Laboratory data

Na6Ge2Te6 (monoclinic) by measurement -> monoclinic angle β 119.87 °
V4O(OH)2(PO4)3 by measurement -> monoclinic angle β 101.94 °
Gd2B5 (monoclinic) by measurement -> monoclinic angle β 102.16 °
MgAl2(PO4)2(OH)2 (lazulite) by measurement -> monoclinic angle β 120.67 °
AuAl (monoclinic) by measurement -> monoclinic angle β 92.99 °
KYSiS4 (monoclinic) by measurement -> monoclinic angle β 108.1 °
Cu(NO3)2(H2O)2.5 by measurement -> monoclinic angle β 93.764 °
P4S5 by measurement -> monoclinic angle β 111.66 °
K2Al3Li2(AlSi7O20)(OH)4 (lepidolite, 2M2 mica, 298 K) by measurement -> monoclinic angle β 98 °
Mg9Si4O16F2 (clinohumite) by measurement -> monoclinic angle β 100.83 °
Sc2Gd3S7 (Y5S7 type) by measurement -> monoclinic angle β 104.9 °
Cu3(CO3)2(OH)2 (azurite) by measurement -> monoclinic angle β 92.41 °
AuAl (distorted MnP (B31) type) by measurement -> monoclinic angle β 93.04 °
BaGa2Si2O8 (feldspar) by measurement -> monoclinic angle β 115 °
Ag2S (acanthite, older large-cell setting) by measurement -> monoclinic angle β 124 °
NH4B5O6(OH)4(H2O)2 (α) by measurement -> monoclinic angle β 99.92 °
Cs0.92K0.08NaFe9(PO4)6F2 (A2/m setting) by measurement -> monoclinic angle β 113.51 °
CaMgSi2O6 (diopside) by measurement -> monoclinic angle β 105 °
Cs2U3F14 (monoclinic) by measurement -> monoclinic angle β 119.9 °
TaCl4 (monoclinic) by measurement -> monoclinic angle β 134 °
ZnP2 (black monoclinic, mP24) by measurement -> monoclinic angle β 102.3 °
Rb2Sn2S8 (α, monoclinic) by measurement -> monoclinic angle β 106.7 °
AlCl2Br (AlCl3 type) by measurement -> monoclinic angle β 108.5 °
Na3HP2O7(H2O)9 by measurement -> monoclinic angle β 113.7 °